Measured properties

TeO2 (along [001]) by measurement -> longitudinal speed of sound 4.2 km/s
MgAl7O11.5 (Fd-3m, spinel, along [100]) by measurement -> longitudinal speed of sound 9.1 km/s
Mg0.85Fe0.15SiO3 (orthopyroxene, quasi-longitudinal, along [110]) by measurement -> longitudinal speed of sound 8 km/s
Na0.71Ca0.29Al1.29Si2.71O8 (plagioclase, along [100]) by measurement -> longitudinal speed of sound 5.7 km/s
Si by measurement -> longitudinal speed of sound 9 km/s
H2O (ice, 257 K) by measurement -> longitudinal speed of sound 3.8 km/s
C (Fd-3m, diamond) by measurement -> longitudinal speed of sound 19 km/s
Fe2.22Mg0.39Ca0.21Mn0.18Al2Si3O12 (Ia-3d, polycrystal, garnet, Hill average from single-crystal data) by measurement -> longitudinal speed of sound 8.2 km/s
GaAs (F-43m, zincblende, along [111]) by measurement -> longitudinal speed of sound 5.4 km/s
Cr (isotropic) by measurement -> longitudinal speed of sound 6.7 km/s
(Mg0.91Fe0.081)2SiO4 (olivine, Hill average of single-crystal constants, 298 K) by measurement -> longitudinal speed of sound 8.4 km/s
MnO (Fm-3m, rock salt, Hill average of single-crystal constants, 303 K) by measurement -> longitudinal speed of sound 6.8 km/s
NaCl (isotropic medium value, 298 K) by measurement -> longitudinal speed of sound 4.5 km/s
CdI2 (P-3m1, CdI2 type, Hill average from single-crystal constants, 298 K) by measurement -> longitudinal speed of sound 2.3 km/s
ZnO (film, textured polycrystalline sputtered film, density 12% below single crystal) by measurement -> longitudinal speed of sound 4.9 km/s
V (along [100], 293 K) by measurement -> longitudinal speed of sound 6.2 km/s
Pb by measurement -> longitudinal speed of sound 2.2 km/s
InAs (along [100], 293 K) by measurement -> longitudinal speed of sound 3.8 km/s
NaAlSi2O6 (jadeite, natural sample, exact composition not known) by measurement -> longitudinal speed of sound 8.7 km/s
LiTaO3 (298 K) by measurement -> longitudinal speed of sound 5.8 km/s
Pb2MoO5 (along Z) by measurement -> longitudinal speed of sound 3.3 km/s
Mn3Al2Si3O12 (Ia-3d, garnet, Hill average from single-crystal constants, 298 K) by measurement -> longitudinal speed of sound 8.4 km/s
NaBrO3 (298 K) by measurement -> longitudinal speed of sound 4 km/s
CaMg(CO3)2 (R-3, dolomite, average for zero-porosity isotropic aggregate) by measurement -> longitudinal speed of sound 7 km/s